{"formula": "WC (simple hexagonal, 298 K)", "source": "measured", "unit cell": "a = 2.906 Å, c = 2.837 Å"}
{"formula": "RbI", "source": "measured", "unit cell": "a = 7.34 Å"}
{"formula": "Si0.5Ge0.5 (Fd-3m, diamond, 298 K)", "source": "measured", "unit cell": "a = 5.537 Å"}
{"formula": "(Sc0.94Dy0.06)15C19 (P-421c, Sc15C19 type)", "source": "measured", "unit cell": "a = 7.53 Å"}
{"formula": "Sr (Im-3m, β, bcc, phase stable above 547 C)", "source": "measured", "unit cell": "a = 4.87 Å"}
{"formula": "ThOTe (P4/nmm, PbFCl type)", "source": "measured", "unit cell": "a = 4.12 Å, c = 7.56 Å"}
{"formula": "Dy6Ni1.8Ga2.2 (I4/mcm, Y3Rh2 type)", "source": "measured", "unit cell": "a = 11.66 Å, c = 24.93 Å"}
{"formula": "Pb4.62Ca5.38(VO4)6F2 (powder, apatite, annealed 10 h at 800 C, Ca/Pb partitioning not equilibrated)", "source": "measured", "unit cell": "a = 9.946 Å, c = 7.198 Å"}
{"formula": "La0.5Ca0.5Mn0.6Fe0.4O3 (powder, orthorhombic perovskite)", "source": "measured", "unit cell": "a = 5.44 Å, b = 7.67 Å, c = 5.44 Å"}
{"formula": "FeO(OH) (lepidocrocite)", "source": "measured", "unit cell": "a = 3.87 Å, b = 12.51 Å, c = 3.06 Å"}
{"formula": "Bi4Ti3O12 (B1a1 setting, twinned crystal)", "source": "measured", "unit cell": "a = 5.45 Å, b = 5.406 Å, c = 32.832 Å"}
{"formula": "Na2ZrSi3O9(H2O)2 (catapleiite)", "source": "measured", "unit cell": "a = 7.4 Å, c = 10.05 Å"}
{"formula": "Li1.6Ni0.2Mn0.8O2.6 (R-3m, powder, α-NaFeO2 type, indexed on hexagonal α-NaFeO2 cell, weak superlattice peaks ignored)", "source": "measured", "unit cell": "a = 2.852 Å, c = 14.225 Å"}
{"formula": "NH4HgCl3 (P4/mmm, tetragonal)", "source": "measured", "unit cell": "a = 4.19 Å, c = 7.94 Å"}
{"formula": "CaFe2O4", "source": "measured", "unit cell": "c = 3.012 Å"}
{"formula": "CaS (face-centred cubic)", "source": "measured", "unit cell": "a = 5.686 Å"}
{"formula": "NaSn9Pb9SbTe20 (polycrystal, cubic)", "source": "measured", "unit cell": "a = 6.395 Å"}
{"formula": "CuHfF6(H2O)4", "source": "measured", "unit cell": "a = 5.692 Å, b = 10.07 Å, c = 7.56 Å"}
{"formula": "Ta3O7F (orthorhombic, cell 16.690 x 3.935 x 8.915 A)", "source": "measured", "unit cell": "a = 16.69 Å, b = 3.935 Å, c = 8.915 Å"}
{"formula": "Ni2GaAs (hexagonal)", "source": "measured", "unit cell": "a = 3.925 Å"}
{"formula": "TiN (δ, cubic, stoichiometric composition)", "source": "measured", "unit cell": "a = 4.24 Å"}
{"formula": "SmPdSn (TiNiSi type)", "source": "measured", "unit cell": "a = 7.323 Å, b = 4.639 Å, c = 7.929 Å"}
{"formula": "CrO(OH) (bracewellite)", "source": "measured", "unit cell": "a = 4.492 Å, b = 9.86 Å, c = 2.974 Å"}
{"formula": "UN (Fm-3m, NaCl type)", "source": "measured", "unit cell": "a = 4.884 Å"}